{"formula": "Pb (high-temperature value, T > theta/5, calorimetric)", "source": "measured", "Debye temperature [K]": 88}
{"formula": "Zn (derived from measured sound speeds, elastic)", "source": "measured", "Debye temperature [K]": 320}
{"formula": "Cr0.815Fe0.185 (powder, as-filed unmilled alloy, from second-order Doppler shift)", "source": "measured", "Debye temperature [K]": 470}
{"formula": "Ce (low-temperature limit (0 K))", "source": "measured", "Debye temperature [K]": 136}